Values from experiment

Experiments find that ZrB2 (common value for TiB2, ZrB2 and HfB2, 298 K) has a shear modulus of 225 GPa. Experiment gives NH4H2PO4 (I-42d) a shear modulus of 11 GPa. Experiments find that BeO (ceramic, typical, 99% BeO ceramic) has a shear modulus of 140 GPa. Experiments find that KBr (Fm-3m, polycrystal, NaCl structure, Voigt-Reuss-Hill average of single-crystal constants, 298 K) has a shear modulus of 7.86 GPa.